{"formula": "Mo0.834Re0.166 (Im-3m, bcc, 300 K)", "source": "experimental", "elastic constant C44 [GPa]": 123.7}
{"formula": "Al2MgO4 (Fd-3m, spinel)", "source": "experimental", "elastic constant C44 [GPa]": 153}
{"formula": "LiH (adiabatic, 7Li isotope, 0 K)", "source": "experimental", "elastic constant C44 [GPa]": 47.2}
{"formula": "Tl (300 K)", "source": "experimental", "elastic constant C44 [GPa]": 7.26}
{"formula": "Fe0.728Ga0.272", "source": "experimental", "elastic constant C44 [GPa]": 135}
{"formula": "Dy (P63/mmc, α, hcp, 300 K)", "source": "experimental", "elastic constant C44 [GPa]": 24}
{"formula": "Au (298 K)", "source": "experimental", "elastic constant C44 [GPa]": 42.3}
{"formula": "NbSe2", "source": "experimental", "elastic constant C44 [GPa]": 19.5}
{"formula": "RbMnF3", "source": "experimental", "elastic constant C44 [GPa]": 30}
{"formula": "URu2Si2 (80 K)", "source": "experimental", "elastic constant C44 [GPa]": 96}
{"formula": "Ti0.44Al0.56 (Al-rich TiAl)", "source": "experimental", "elastic constant C44 [GPa]": 101}
{"formula": "FeCr2O4 (chromite, spinel, 298 K)", "source": "experimental", "elastic constant C44 [GPa]": 117}
{"formula": "NaF (villiaumite, 298 K)", "source": "experimental", "elastic constant C44 [GPa]": 28}
{"formula": "SrCl2 (Fm-3m)", "source": "experimental", "elastic constant C44 [GPa]": 9.72}
{"formula": "C (P63/mmc, graphite)", "source": "experimental", "elastic constant C44 [GPa]": 4}
{"formula": "NaClO3", "source": "experimental", "elastic constant C44 [GPa]": 11.8}
{"formula": "GaAs (298 K)", "source": "experimental", "elastic constant C44 [GPa]": 59.52}
{"formula": "PbTe (altaite, 298 K)", "source": "experimental", "elastic constant C44 [GPa]": 13.22}
{"formula": "LiBr (298 K)", "source": "experimental", "elastic constant C44 [GPa]": 19.1}
{"formula": "Mg1.84Fe0.16SiO4 (olivine, 298 K)", "source": "experimental", "elastic constant C44 [GPa]": 63.8}
{"formula": "Al", "source": "experimental", "elastic constant C44 [GPa]": 28.3}
{"formula": "MgO (1300 K)", "source": "experimental", "elastic constant C44 [GPa]": 141.3}
{"formula": "AlN (P63mc, wurtzite)", "source": "experimental", "elastic constant C44 [GPa]": 124.6}
{"formula": "Mg1.84Fe0.16SiO4 (olivine)", "source": "experimental", "elastic constant C44 [GPa]": 64.6}
{"formula": "Ta (Im-3m, bcc, 298 K)", "source": "experimental", "elastic constant C44 [GPa]": 82.5}
{"formula": "CdS (hexagonal, class 6mm)", "source": "experimental", "elastic constant C44 [GPa]": 15}
{"formula": "Ho (P63/mmc, hcp)", "source": "experimental", "elastic constant C44 [GPa]": 25.9}
{"formula": "Si (cubic, 298 K)", "source": "experimental", "elastic constant C44 [GPa]": 79.2}
{"formula": "TlBr (cubic, 90 K)", "source": "experimental", "elastic constant C44 [GPa]": 9.63}
{"formula": "ZnO (P63mc, wurtzite)", "source": "experimental", "elastic constant C44 [GPa]": 39}
{"formula": "SiC (β (cubic), 298 K)", "source": "experimental", "elastic constant C44 [GPa]": 256}
{"formula": "MgAl2O4 (Fd-3m, spinel, adiabatic, synthetic crystal, 298 K)", "source": "experimental", "elastic constant C44 [GPa]": 154.8}